Experimental results

- Ba3AlAs3 (orthorhombic, 200 K): unit cell (lab-measured) a = 19.854 Å, b = 6.864 Å, c = 13.285 Å
- HfW2O8 (cubic, 91 K): unit cell (lab-measured) a = 9.147 Å
- Te (A8, 293 K): unit cell (lab-measured) a = 4.457 Å, c = 5.929 Å
- BeTe (F-43m, B3): unit cell (lab-measured) a = 5.627 Å
- K2S2O8 (K4_1 type): unit cell (lab-measured) a = 5.514 Å, b = 7.038 Å, c = 5.116 Å
- SmCO3 (orthorhombic): unit cell (lab-measured) a = 8.58 Å, b = 5.97 Å, c = 5.09 Å
- FePt3 (Pm-3m, L1_2): unit cell (lab-measured) a = 3.87 Å
- Al(OH)3 (α): unit cell (lab-measured) a = 5.02 Å
- Ni12P5 (I4/m, LT, Ni12P5 type, annealed at 850 C): unit cell (lab-measured) a = 8.65 Å
- RbO3 (253 K): unit cell (lab-measured) a = 6.452 Å, b = 6.022 Å, c = 8.763 Å
- TlTe (I4/mcm): unit cell (lab-measured) a = 12.961 Å, c = 6.18 Å
- Ni3Si2 (Ni3Si2 type): unit cell (lab-measured) a = 12.229 Å, b = 10.805 Å, c = 6.924 Å
- SiO2 (P41212, α cristobalite): unit cell (lab-measured) a = 4.97 Å, c = 6.92 Å
- GeSe0.6Te0.4 (hexagonal, 588 K): unit cell (lab-measured) a = 3.87 Å, c = 15.91 Å
- Ca2AlSiO5.5 (rhombohedral perovskite superstructure, hexagonal axes, synthesised at 16 GPa): unit cell (lab-measured) a = 5.24 Å, c = 32 Å
- PbTeCl2 (kolarite, orthorhombic): unit cell (lab-measured) a = 5.93 Å, b = 3.25 Å, c = 3.89 Å
- DyAuCu4 (F-43m, powder, AuBe5 type, annealed at 500 C, value read from a graph, 298 K): unit cell (lab-measured) a = 7.098 Å
- Cu5FeS4 (high-bornite (cubic), natural specimen, 513 K): unit cell (lab-measured) a = 5.5 Å
- C3N4 (film, α): unit cell (lab-measured) a = 6.37 Å, c = 4.65 Å
- TiOCl2 (cubic): unit cell (lab-measured) a = 4.51 Å
- LaNi4Al (polycrystal): unit cell (lab-measured) a = 5.061 Å, c = 4.07 Å
- Sc7Cl10: unit cell (lab-measured) a = 18.62 Å, b = 3.537 Å, c = 12.25 Å
- Mn2RuGa (film, L2_1, cubic, out-of-plane parameter, film on MgO (001)): unit cell (lab-measured) a = 6.054 Å
- MnNb2O6 (columbite): unit cell (lab-measured) a = 14.42 Å
- Hf2InN (P63/mmc, Cr2AlC type): unit cell (lab-measured) c = 14.74 Å
- AuCd (P31m, trigonal, 298 K): unit cell (lab-measured) a = 8.105 Å, c = 5.797 Å
- Mg (P63/mmc, hexagonal, phase in as-cast multiphase Mg-Ca-Mn-Zr-Y alloy): unit cell (lab-measured) a = 3.22 Å, c = 5.23 Å
- CaAl2Si2O8 (synthetic anorthite, orthorhombic): unit cell (lab-measured) a = 8.22 Å, b = 8.6 Å, c = 4.83 Å
- CuSmS2 (monoclinic): unit cell (lab-measured) b = 6.79 Å, c = 7.1 Å
- Y0.05Mo0.05Er0.05Bi0.85O1.575 (Fm-3m, ceramic, δ (face-centred cubic), 298 K): unit cell (lab-measured) a = 5.561 Å
- CoTiO3 (R-3, ilmenite type, 298 K): unit cell (lab-measured) a = 5.066 Å, c = 13.918 Å
- MgCl2(H2O)6 (bischofite): unit cell (lab-measured) a = 9.9 Å, b = 7.15 Å, c = 6.1 Å